Laboratory data

[experimental] CaSO4(H2O)0.5 (α, coarse-grained, 298 K): standard entropy = 130.5 J/(mol K)
[experimental] CaSO4 (insoluble, 298.15 K): standard entropy = 106.7 J/(mol K)